Laboratory data

composition	band gap (measured) [eV]
Ga0.36Bi1.8Fe0.84SbO7 (Fd-3m, pyrochlore)	1.95
CdS (bulk)	2.58
Li3N (300 K)	2.2
GaP (0 K)	2.35
SnTe (Fm-3m, NaCl type, conduction minimum at L, 300 K)	0.18
LiInTe2 (I-42d, chalcopyrite)	1.46
CuInSe2 (film, direct, approximate optical value)	1.04
CdSe (P63mc, wurtzite, 300 K)	1.72
Yb2O3	5.22
AlN (P63mc, film, wurtzite, approximate, E parallel to c, polarization-resolved photoluminescence, 10 K)	6.1
In2O3 (Ia-3, cubic (Tl2O3 type), approximate)	2.8
Cs8Sb4(P2Se6)5	1.58